Laboratory data

| formula | formation enthalpy [kJ/mol], experimental |
|---|---|
| Pr2O3 | -1810 |
| ReBr3 (298 K) | -167 |
| FeSi2 (tetragonal) | -77.8 |
| Na2SeO4 (rhombic, 298 K) | -1101 |